Reported measurements

| composition | unit cell, lab-measured |
|---|---|
| Ce3Br(SiS4)2 (monoclinic) | c = 10.922 Å |
| CdGeAs2 | a = 5.94 Å |
| CuVCl4 (CdCl2 type, superstructure with doubled a axis) | c = 17.53 Å |
| NdOOH (monoclinic) | a = 6.242 Å, b = 3.809 Å, c = 4.391 Å |
| Cu3AsSe4 (I-42d) | c = 10.966 Å |
| TbMnO3 | a = 5.316 Å, b = 5.831 Å, c = 7.375 Å |
| Fe3.2Ge2 (P63/mmc, β) | a = 3.998 Å, c = 5.01 Å |
| InAs (F-43m, zincblende, ambient conditions) | a = 6.058 Å |
| V3Si | a = 4.722 Å |
| W2C (P63/mmc, L'3) | a = 2.99 Å, c = 4.71 Å |
| KCu4S3 (P4/mmm, KCu4S3 type) | a = 3.899 Å, c = 9.262 Å |
| CoFeAlO4 (Fd-3m, spinel) | a = 8.26 Å |
| U (orthorhombic) | a = 2.852 Å, c = 4.945 Å |
| Na2.4U1.6F8.8 (Fm-3m, α, disordered fluorite type) | a = 5.601 Å |
| KTb2Fe4As4O2 (I4/mmm, 12442) | a = 3.886 Å, c = 30.621 Å |
| ZrBe5 (P6/mmm, CaCu5 type) | a = 4.564 Å, c = 3.485 Å |
| Be3N2 (Ia-3, D5_3 (bixbyite type)) | a = 8.15 Å |
| CoZnGeO4 (Fd-3m, spinel) | a = 8.35 Å |
| Cs2KDyF7 (cubic, (NH4)3ZrF7 type) | a = 9.474 Å |
| Dy4GaSbS9 (orthorhombic) | a = 13.476 Å, b = 13.811 Å, c = 14.011 Å |
| Hg2.86AsF6 (tetragonal AsF6 sublattice) | a = 7.54 Å, c = 12.32 Å |
| Mg(NH3)6Br2 (J1_1 type) | a = 10.49 Å |
| SmH2 (Fm-3m, fluorite) | a = 5.374 Å |
| NaYF4 (Fm-3m, fluorite, Na and Y disordered on the Ca site) | a = 5.459 Å |